Experimental results

[experimental] Si (indirect, 220 K): band gap = 1.15 eV
[experimental] Cu2CdSnS4 (tetragonal): band gap = 1.38 eV
[experimental] In2O3 (approximate): band gap = 3.0 eV
[experimental] Si (indirect, approximate value): band gap = 1.2 eV
[experimental] GaAs (0 K value from Varshni fit, 0 K): band gap = 1.52 eV
[experimental] AlAs (F-43m, zincblende, indirect, X valley, 300 K): band gap = 2.13 eV
[experimental] Cu2ZnSiSe4 (orthorhombic, wurtzite-derived): band gap = 2.2 eV
[experimental] CdTe (298 K): band gap = 1.45 eV